Reported measurements

SiC (P63mc, 6H, acceptor, cubic-like site, for B) | experimental | defect level above the valence band 723 meV
SiC (R3m, 15R, acceptor, cubic site, for Al) | experimental | defect level above the valence band 236 meV
CdS (acceptor, Cd site, for Li) | experimental | defect level above the valence band 165 meV
GaAs (double acceptor, first level, B on As site, for B) | experimental | defect level above the valence band 78 meV
GaAs (double acceptor, -/-- level, for Ga antisite on As site) | experimental | defect level above the valence band 203 meV
Si (acceptor, substitutional, for Ga) | experimental | defect level above the valence band 72 meV
ZnSe (acceptor, on Zn site, for Li) | experimental | defect level above the valence band 114 meV
ZnSe (acceptor, for Au) | experimental | defect level above the valence band 550 meV
InAs (acceptor, on As site, for Si) | experimental | defect level above the valence band 20 meV
GaP (acceptor, for Cd, 1.6 K) | experimental | defect level above the valence band 96.5 meV
Si (for Hg) | experimental | defect level above the valence band 330 meV
Al0.2Ga0.8As (film, hole trap, apparent thermal activation energy, LPE layer, for Fe) | experimental | defect level above the valence band 610 meV
GaN (film, substitutional acceptor, activation energy of p-type conductivity, approximate, for Mg) | experimental | defect level above the valence band 170 meV
InP (shallow acceptor, for Cd) | experimental | defect level above the valence band 56 meV
GaN (acceptor, Ga site, from e-A0 photoluminescence, for Mg, 35 K) | experimental | defect level above the valence band 220 meV
AlN (P63mc, film, wurtzite, acceptor, approximate, for Mg) | experimental | defect level above the valence band 510 meV